Values from experiment

formula	Debye temperature (measured) [K]
CsBr (Pm-3m, CsCl type, diffraction, 298 K)	118
Si (low-temperature limit, calorimetric)	658
Ba8Ag2.3Ge41.9 (diffraction)	269
AlAs (F-43m, sphalerite)	417
Fe (Fe I)	420
Ge (limit T to 0 K, calorimetric)	371
Mg70Zn30 (amorphous, metallic glass, high-temperature limit, from second moment of generalized frequency distribution, 273 K)	328
Ag (limit as T approaches 0 K)	225
K (bcc)	90
Zn43Mg37Ga20 (icosahedral quasicrystal, approximate)	240
GdPd (Cmcm, CrB type, Debye fit above the Curie point, corrected for 5 at.% oxide, calorimetric)	185
Sn (white tin)	200
W (Im-3m, bcc)	405
Zn (from specific heat between 1/2 and 3/4 of the Debye temperature, calorimetric)	240
In (from low-temperature heat capacity, calorimetric)	108
NaCl (from heat capacity at T via T^3 law, calorimetric, 20 K)	288
Mo0.5Tc0.5 (bcc)	300
Bi (calorimetric)	120
C (Fd-3m, diamond, 300 K)	1860
PbS (Fm-3m, cubic NaCl, 3-D Debye fit to heat capacity, 50 K to room temperature, calorimetric)	225
LaNiCu4 (polycrystal, calorimetric)	295
MgAl2O4 (Fd-3m, spinel, Hill average from single-crystal elastic constants, elastic, 298 K)	861
Sr (fcc, low-temperature value)	147
AgBr (elastic)	135
UCo2	286
KCl (from high-temperature sound velocities, elastic, 300 K)	230
Ca (mostly from low-temperature calorimetry)	230
BN (hexagonal (hBN), two-dimensional Debye model (T^2 law), fit to low-temperature data, calorimetric)	598
Ge	366
Zn (P63/mmc, hcp)	305
Sn (average over temperature range of specific-heat data, calorimetric)	165
CsCl	175